Researchers measured CdSiP2 (300 K) and found that its spin-orbit splitting of the valence band is 0.07 eV. Researchers measured GaAs (0 K) and found that its spin-orbit splitting of the valence band is 0.34 eV. When AgInS2 (I-42d, chalcopyrite, from interband transitions, quasi-cubic model) is measured, the spin-orbit splitting of the valence band is 0 eV. Researchers measured CuGaSe2 (I-42d, chalcopyrite, from measured transition energies via quasicubic model, 300 K) and found that its spin-orbit splitting of the valence band is 0.23 eV. When ZnTe (F-43m, zincblende) is measured, the spin-orbit splitting of the valence band is 0.91 eV. When InP (F-43m) is measured, the spin-orbit splitting of the valence band is 0.1 eV. Researchers measured ZnTe (zincblende) and found that its spin-orbit splitting of the valence band is 1 eV. When GaSb is measured, the spin-orbit splitting of the valence band is 0.75 eV. When CdGeAs2 (300 K) is measured, the spin-orbit splitting of the valence band is 0.34 eV. Researchers measured InP (zincblende, 300 K) and found that its spin-orbit splitting of the valence band is 0.11 eV. Researchers measured ZnSe and found that its spin-orbit splitting of the valence band is 0.41 eV. When CdSiAs2 (300 K) is measured, the spin-orbit splitting of the valence band is 0.29 eV. When GaAs (21 K) is measured, the spin-orbit splitting of the valence band is 0.35 eV. Researchers measured GaP (F-43m, zincblende, 1.6 to 25 K) and found that its spin-orbit splitting of the valence band is 0.082 eV. When ZnGeAs2 (I-42d, chalcopyrite, 300 K) is measured, the spin-orbit splitting of the valence band is 0.31 eV. When Si is measured, the spin-orbit splitting of the valence band is 0.046 eV. Researchers measured GaAs (low temperature) and found that its spin-orbit splitting of the valence band is 0.34 eV. Researchers measured GaSb (cubic) and found that its spin-orbit splitting of the valence band is 0.75 eV. Researchers measured Xe (solid) and found that its spin-orbit splitting of the valence band is 1.3 eV. When HgTe (300 K) is measured, the spin-orbit splitting of the valence band is 1.08 eV. Researchers measured InAs (F-43m, zincblende, low temperature) and found that its spin-orbit splitting of the valence band is 0.38 eV. Researchers measured AgInSe2 (300 K) and found that its spin-orbit splitting of the valence band is 0.3 eV. Researchers measured GaP0.87As0.13 (film, single-crystal epitaxial film, 300 K) and found that its spin-orbit splitting of the valence band is 0.15 eV. Researchers measured Ga0.75In0.25Sb (polycrystal, 300 K) and found that its spin-orbit splitting of the valence band is 0.76 eV. When ZnO is measured, the spin-orbit splitting of the valence band is -0.0087 eV. When Si (near zone centre) is measured, the spin-orbit splitting of the valence band is 0.043 eV. When HgSe is measured, the spin-orbit splitting of the valence band is 0.48 eV. Researchers measured InAs (F-43m, zincblende) and found that its spin-orbit splitting of the valence band is 0.39 eV. When InSb (F-43m, zincblende, 100 K) is measured, the spin-orbit splitting of the valence band is 0.85 eV. When NaCl (77 K) is measured, the spin-orbit splitting of the valence band is 0.11 eV. Researchers measured GaSb (cubic) and found that its spin-orbit splitting of the valence band is 0.76 eV. Researchers measured ZnSnP2 (300 K) and found that its spin-orbit splitting of the valence band is 0.09 eV.